Sm3Ga5O12 (Ia-3d, garnet) | measured | elastic constant C12 113.5 GPa
V (298 K) | measured | elastic constant C12 120 GPa
UO2 (Fm-3m, fluorite) | measured | elastic constant C12 121 GPa
Al (80 K) | measured | elastic constant C12 61.91 GPa
Fe (Fm-3m, fcc, 1428 K) | measured | elastic constant C12 122 GPa
Be (adiabatic, 298 K) | measured | elastic constant C12 26.7 GPa
Ti0.731Nb0.224Zr0.019Ta0.007O0.019 (Im-3m, β (bcc)) | measured | elastic constant C12 103.6 GPa
SrTiO3 (cubic, 298 K) | measured | elastic constant C12 102 GPa
Mn2SiO4 (300 K) | measured | elastic constant C12 87.1 GPa
Mg2GeO4 (olivine, 298 K) | measured | elastic constant C12 60 GPa
Fe3O4 (298 K) | measured | elastic constant C12 106 GPa
MgAl2O4 (Fd-3m, spinel, natural crystal, adiabatic, before heat treatment, 488 K) | measured | elastic constant C12 163.7 GPa
Cu (fcc) | measured | elastic constant C12 121.4 GPa
KCN (cubic, 298 K) | measured | elastic constant C12 11.8 GPa
InAs | measured | elastic constant C12 50.01 GPa
Pb (Fm-3m, fcc) | measured | elastic constant C12 41 GPa
Ti (hexagonal, 873 K) | measured | elastic constant C12 99.1 GPa
Se (trigonal, 298 K) | measured | elastic constant C12 7.3 GPa
CuZn (β-brass, 298 K) | measured | elastic constant C12 109.1 GPa
Cd (P63/mmc, hcp) | measured | elastic constant C12 39.8 GPa
Lu (P63/mmc, hcp, 77.2 K) | measured | elastic constant C12 32 GPa
PbMg0.24Nb0.48Ti0.28O3 (PMN-28%PT, orthorhombic-type constants, constant electric field) | measured | elastic constant C12 84.8 GPa
RbCl | measured | elastic constant C12 6.1 GPa
SiO2 (α, 298 K) | measured | elastic constant C12 7.1 GPa
Hf (hexagonal, 298 K) | measured | elastic constant C12 77 GPa
KBr | measured | elastic constant C12 6.1 GPa
InAs (300 K) | measured | elastic constant C12 45.29 GPa
TlBr0.6I0.4 (298 K) | measured | elastic constant C12 15 GPa
AlSb (F-43m, cubic ZnS structure) | measured | elastic constant C12 44.3 GPa
RbCl (cubic, 298 K) | measured | elastic constant C12 6.2 GPa
NH4Cl (Pm-3m, CsCl type, at 10 MHz, 300 K) | measured | elastic constant C12 8.754 GPa
GaAs (cubic, 298 K) | measured | elastic constant C12 53.4 GPa